Laboratory data

- Co2FeAl (Fm-3m, polycrystal, Heusler, 4.2 K): saturation moment per atom (measured) 1.3 μB
- Ba5MgZnTi3Fe12O31 (18H): saturation moment per atom (measured) 0.24 μB
- GdFe3: saturation moment per atom (measured) 0.47 μB
- Pr2Fe14B (powder, extrapolated to 1/H = 0, 77 K): saturation moment per atom (measured) 2 μB
- Dy (along easy axis): saturation moment per atom (measured) 10 μB
- Ba5Mg1Zn1Ti3Fe12O31 (18H hexaferrite): saturation moment per atom (measured) 0.24 μB
- La(Co0.846Si0.154)13 (4.2 K): saturation moment per atom (measured) 0.9 μB
- CoFe2O4 (inverse spinel): saturation moment per atom (measured) 0.53 μB
- Fe3N (P6322, ε, 298 K): saturation moment per atom (measured) 1.5 μB
- Co2ZrSn (Fm-3m, L2_1): saturation moment per atom (measured) 0.38 μB
- Fe0.8Cu0.2 (bcc, per Fe atom, extrapolated to 0 K, nanocrystalline metastable alloy, 0 K): saturation moment per atom (measured) 1.8 μB
- Cu0.5Co0.5Fe1.99Gd0.01O4 (powder, spinel, room-temperature value, 298 K): saturation moment per atom (measured) 0.34 μB
- Fe0.75Rh0.25 (extrapolated to 0 K): saturation moment per atom (measured) 2.4 μB
- EuS (0 K): saturation moment per atom (measured) 3.4 μB
- DyCo3B2 (extrapolated to 14 T field, 5 K): saturation moment per atom (measured) 1.5 μB
- Er (near 0 K): saturation moment per atom (measured) 9.1 μB
- Mg1.1Fe1.85Sb0.05O4 (Fd-3m, polycrystal, spinel): saturation moment per atom (measured) 0.21 μB
- Mg1.3Fe1.4V0.3O4 (Fd-3m, spinel, quenched from 850 C): saturation moment per atom (measured) 0.21 μB
- Ho (extrapolated to 0 K): saturation moment per atom (measured) 10 μB
- CrTe (extrapolated to 0 K, 0 K): saturation moment per atom (measured) 1.2 μB
- Pd2MnSn (Heusler): saturation moment per atom (measured) 1.1 μB
- Co0.944Cr0.056 (extrapolated to 0 K from magnetisation): saturation moment per atom (measured) 1.4 μB
- Gd (α, ferromagnetic moment at about 0 K): saturation moment per atom (measured) 7.6 μB
- Fe1.5Cr(CN)6(H2O)7.5 (before irradiation, 5 K): saturation moment per atom (measured) 0.18 μB